Measurements on Yb0.05Ta0.15W0.85O3 (orthorhombic perovskite) yield a unit cell of a = 5.28 Å, b = 5.366 Å, c = 3.764 Å. By experiment, one obtains for YRh3 (P63/mmc, CeNi3 type) a unit cell of c = 17.36 Å. Measurements on AlSi5N7O (β) yield a unit cell of a = 7.63 Å. By experiment, one obtains for LaH3 (face-centred cubic) a unit cell of a = 5.604 Å.